- LuFe6Ge6: magnetic order (experimental) antiferromagnetic